Task: give the experimental result for Pt0.773W0.098Re0.029Ni0.061Cr0.035Y0.004 (solid-solution alloy, composition converted from wt%).
Answer: resistivity 83 μΩ cm

Task: give the experimental result for Rb (bcc, 293 K).
Answer: resistivity 12 μΩ cm

Task: give the experimental result for Al (600 K).
Answer: resistivity 6.2 μΩ cm

Q: What resistivity has been measured for VSi2?
A: 67 μΩ cm.

Q: What resistivity has been measured for V (polycrystal, 273.2 K)?
A: 18 μΩ cm.

Q: What resistivity has been measured for Ca (298 K)?
A: 3.4 μΩ cm.

Q: What resistivity has been measured for Fe0.717Al0.283 (298 K)?
A: 145 μΩ cm.

Task: give the experimental result for Ti (β (bcc), approximate, 1200 K).
Answer: resistivity 140 μΩ cm

Q: What resistivity has been measured for Sr (293 K)?
A: 13 μΩ cm.

Task: give the experimental result for Cs (Im-3m, bcc, 273 K).
Answer: resistivity 19 μΩ cm

Task: give the experimental result for MnHg (Pm-3m, CsCl type, approximate value, sample annealed from mixed powders, 273 K).
Answer: resistivity 50 μΩ cm

Task: give the experimental result for Ag (1173 K).
Answer: resistivity 7.9 μΩ cm

Q: What resistivity has been measured for Ni?
A: 6.4 μΩ cm.

Q: What resistivity has been measured for Bi (R-3m, along c, 293 K)?
A: 138 μΩ cm.

Q: What resistivity has been measured for Ce2C3 (293 K)?
A: 202 μΩ cm.

Task: give the experimental result for Fe80B20 (amorphous, 300 K).
Answer: resistivity 139 μΩ cm